Experimental results

## V (from infrared Drude fit)
Lab-measured results
plasma energy: 4.92 eV

## CsBiC8 (β, stage 2, in the basal plane)
Lab-measured results
plasma energy: 2.6 eV